Laboratory data

| composition | Abbe number, experimental |
|---|---|
| ZnS | 15 |
| ZnS (infrared Abbe number for 8-12 um) | 23 |